Values from experiment

In the laboratory, Fe77.5Si10B12.5 (amorphous, as-quenched wire) shows a saturation magnetisation of 1.6 T. According to lab measurements, FePt (bulk) has a saturation magnetisation of 1.382 T.